Values from experiment

formula	core-level binding energy (measured) [eV]
TiO2 (film, 2p3/2, oxide layer on H3PO4+H2O2-treated Ti, for Ti)	458.6
Sc (2p3/2, for Sc)	398.65
Ag (4s, for Ag)	97
Fe3O4 (2p, higher of two lines, for Fe)	710.6
Mo (3d3/2, for Mo)	231.1
YBa2Cu3O7 (orthorhombic, O 1s, bulk chain oxygen, for O)	527.1
Pt (4f7/2, relative to Fermi level, for Pt)	71
FeSO4 (S 2p, C 1s reference 285 eV, for S)	169.6
Al2O3 (film, Al 2p3/2, native passive film on AA5754 alloy after bicarbonate buffer exposure, for Al)	74.8
Na2TeO4 (3p3/2, for Te)	824
BaO (3d5/2, for Ba)	778.9
Ni30Au70 (2p3/2, for Ni)	852.2